Reported measurements

In the laboratory, Hg0.72Cd0.28Te (77 K) shows a hole mobility of 440 cm²/(V s). In the laboratory, GaN (film, Mg-doped p-type, annealed at 850 C, peak mobility, Hall, 265 K) shows a hole mobility of 6.7 cm²/(V s). In the laboratory, CuCrO2 (film, 4.1e+17 carriers per cm³, p-type, sol-gel) shows a hole mobility of 15 cm²/(V s). According to lab measurements, GaN (film, 3e+17 carriers per cm³, p-type, carbon-doped, grown by MBE, Hall) has a hole mobility of 103 cm²/(V s). According to lab measurements, Ge (high-purity, lattice mobility, drift, 300 K) has a hole mobility of 1900 cm²/(V s). According to lab measurements, CsSnI3 (perovskite) has a hole mobility of 585 cm²/(V s). According to lab measurements, Bi2Te3 (1.5e+19 carriers per cm³, p-type, Mn-doped, 2.7e20 Mn per cm3, 298 K) has a hole mobility of 171 cm²/(V s). According to lab measurements, ZnO (film, 1e+16 carriers per cm³, N-doped p-type, Hall, 298 K) has a hole mobility of 8 cm²/(V s). According to lab measurements, ZnSiAs2 (1e+15 carriers per cm³, p-type) has a hole mobility of 140 cm²/(V s). According to lab measurements, Sb2Te3 (R-3m, film, 1.1e+19 carriers per cm³, rhombohedral, (00l)-oriented MBE film, about 200 nm, Hall) has a hole mobility of 457 cm²/(V s). According to lab measurements, CoSb3 (Im-3, 2.6e+17 carriers per cm³, skutterudite, p-type, 298 K) has a hole mobility of 2780 cm²/(V s). In the laboratory, CdTe (near-intrinsic impurity level, 500 K) shows a hole mobility of 40 cm²/(V s).